Experimental results

## Fe0.981V0.019 (for Cr)
Measured results
activation energy of diffusion: 239 kJ/mol

## Cu (Fm-3m, fcc, for O)
Measured results
activation energy of diffusion: 67 kJ/mol

## Fe0.918Si0.082 (polycrystal, for Fe, 1073 to 1573 K)
Measured results
activation energy of diffusion: 213 kJ/mol

## Fe0.95V0.05 (polycrystal, for V, 1273 to 1723 K)
Measured results
activation energy of diffusion: 239 kJ/mol